Nd₂S₃
Band gap: 2.65 eV

Pb₂P₂S₆
Band gap: 2.57 eV